Reported measurements

| formula | melting point [K], experimental |
|---|---|
| Os | 3310 |
| P2O5 (molecular P4O10 form) | 720 |
| H2 (close-packed hexagonal) | 13.96 |
| Li8ZrO6 | 1568 |
| Ir (fcc) | 2719 |
| CoCl2 (in HCl) | 997 |
| H2O2 (solid) | 272.5 |
| Pd (commercial purity) | 1827 |
| Si (crystalline) | 1690 |
| Te (hexagonal, A8) | 722.7 |
| Mg (hexagonal) | 921 |
| ZnGeP2 | 1295 |
| HgS (F-43m, zinc blende) | 1093 |
| ZnK2(PO3)4 | 898 |
| Mg (99.8% Mg) | 923 |
| SrCl2 (α) | 1146 |